Experimental results

compound & method & refractive index \\
\hline
ZnS (F-43m, at 550 nm, zincblende) & experiment & 2.37 \\
MgFe2O4 (Fd-3m, at 589 nm, spinel) & experiment & 2.34 \\
ZnO (at 589 nm, zincite, single value listed) & experiment & 2.01 \\
Ca2SiO4 (Pnma, at 589 nm, γ, middle principal value) & experiment & 1.645 \\
Fe5(PO4)4(OH)2(H2O)2 (P2/c, at 589 nm, giniite, greatest principal value) & experiment & 1.812 \\
CaSiO3 (at 589 nm, wollastonite, greatest principal value) & experiment & 1.6325 \\
(UO2)6(SO4)(OH)10(H2O)12 (at 589 nm, uranopilite, middle principal value) & experiment & 1.625 \\
Mn3(AsO4)(OH)4 (at 589 nm, flinkite, middle principal value) & experiment & 1.801 \\
Zn2SiO4 (at 589 nm, willemite, along c) & experiment & 1.715 \\
K2S2O6 (at 589 nm, trigonal, in the basal plane) & experiment & 1.455 \\
NaEuF4 (P-6, hexagonal, along c) & experiment & 1.516 \\
Ba10(PO4)6(CO3) (at 589 nm, in the basal plane) & experiment & 1.691 \\
Sr5(PO4)3Cl (at 589 nm, along c) & experiment & 1.655 \\
TiO2 (I41/amd, at 589 nm, anatase, single value listed) & experiment & 2.55 \\
Pb5(AsO4)3Cl (at 589 nm, mimetite, mean of the principal indices) & experiment & 2.14 \\
CaAl2Si4O12(H2O)4 (at 589 nm, leonhardite, greatest principal value) & experiment & 1.516 \\